- B4C (microhardness, load-dependent, approximate guide value): Vickers hardness (lab-measured) 4000 kgf/mm²
- Ta0.6W0.4 (polycrystal, powder metallurgy, read from smoothed curve): Vickers hardness (lab-measured) 525 kgf/mm²
- CoCrFeNi (polycrystal, fcc, vacuum arc-melted): Vickers hardness (lab-measured) 170 kgf/mm²
- Mo0.952Pt0.048 (186 K): Vickers hardness (lab-measured) 757 kgf/mm²
- HfC (microhardness): Vickers hardness (lab-measured) 2900 kgf/mm²
- Rh (film, electrodeposited from sulfate bath at 20 C, 150 g load): Vickers hardness (lab-measured) 910 kgf/mm²
- Mo0.9477Os0.0523 (77 K): Vickers hardness (lab-measured) 452 kgf/mm²
- SiC (load 0.05 kgf, 1088 K): Vickers hardness (lab-measured) 1631 kgf/mm²
- Ni0.75W0.25 (amorphous, film, electrodeposited, annealed 673 K for 24 h, still amorphous): Vickers hardness (lab-measured) 1100 kgf/mm²
- Au (polycrystal, as cast, 24 karat): Vickers hardness (lab-measured) 28 kgf/mm²
- Na(ClO3)0.8(BrO3)0.2 (75 g load): Vickers hardness (lab-measured) 148 kgf/mm²
- W2C (P63/mmc, hexagonal, Fe2N type): Vickers hardness (lab-measured) 3000 kgf/mm²